Laboratory data

Experiments find that Mg(UO2)2(PO4)2(H2O)8 (at 589 nm, Mg-autunite, along c) has a refractive index of 1.559.
Experiments find that CaSO4 (at 589 nm, anhydrite III, greatest principal value) has a refractive index of 1.552.
Experiment gives As (amorphous, at 800 nm, grey amorphous) a refractive index of 3.35.
Experiments find that MgCaUO2(CO3)3(H2O)12 (at 589 nm, greatest principal value) has a refractive index of 1.54.
Experiment gives NaPO3 (at 589 nm, greatest principal value) a refractive index of 1.486.
Experiments find that K0.95Na0.05Ta0.57Nb0.43O3 (at 632.8 nm) has a refractive index of 2.237.
Experiments find that LaF3 (at 330 nm, Ce-doped) has a refractive index of 1.63.
Experiment gives GaP (at 10000 nm, 300 K) a refractive index of 2.9.